Laboratory data

WC ((1-100) face, prismatic plane fault, WC grains in deformed WC-Co, isotropic elasticity, 298 K) | measured | stacking-fault energy 0.17 J/m²
SiC (P63mc, 6H, approximate value, basal plane) | measured | stacking-fault energy 0.0025 J/m²
Au (fcc, 1273 K) | measured | stacking-fault energy 0.025 J/m²
Si (intrinsic fault) | measured | stacking-fault energy 0.05 J/m²
Au (fcc) | measured | stacking-fault energy 0.032 J/m²
GaAs | measured | stacking-fault energy 0.048 J/m²
Ag (298 K) | measured | stacking-fault energy 0.022 J/m²
Ag (ccp) | measured | stacking-fault energy 0.016 J/m²